Values from experiment

Researchers measured Si (phosphorus-vacancy complex (E-center), after electron irradiation, for P-V) and found that its defect level below the conduction band is 0.4 eV. When Si (donor, optical ionisation energy, for Mg) is measured, the defect level below the conduction band is 0.107 eV. Researchers measured Ga2O3 (film, donor, Si-doped film, for oxygen vacancy) and found that its defect level below the conduction band is 1.37 eV. When GaP (deep donor, 0/+ transition, O on P site, for O) is measured, the defect level below the conduction band is 0.898 eV. When SiC (P63mc, film, 4H, electron trap, deeper of two Ti levels, for Ti) is measured, the defect level below the conduction band is 0.17 eV. When ZnO (donor, for Zn interstitial) is measured, the defect level below the conduction band is 0.02 eV. Researchers measured Si (double donor, shallower level, Czochralski Si, for oxygen-related thermal donor) and found that its defect level below the conduction band is 0.06 eV. Researchers measured Bi12SiO20 (level when occupied by an electron, for Si vacancy, 298 K) and found that its defect level below the conduction band is 2.6 eV. Researchers measured Si (double acceptor, -/2-, for Zn) and found that its defect level below the conduction band is 0.55 eV. Researchers measured ZnS (2+ ground state, optical photoionization threshold, for Yb, 298 K) and found that its defect level below the conduction band is 1.65 eV. When Y2SiO5 (3+ ground state, optical photoionization threshold, approximate, for Ce) is measured, the defect level below the conduction band is 3.8 eV. When Si (double donor, for S) is measured, the defect level below the conduction band is 0.3 eV. Researchers measured SiC (6H, donor, third of three inequivalent lattice sites, for N) and found that its defect level below the conduction band is 0.143 eV. Researchers measured Si (donor, bond-centred isolated hydrogen (E3'), for H) and found that its defect level below the conduction band is 0.16 eV. Researchers measured Ge (donor, singlet ground state, for Sb) and found that its defect level below the conduction band is 0.0098 eV. Researchers measured Si (quenched, float zone, for Ni) and found that its defect level below the conduction band is 0.43 eV.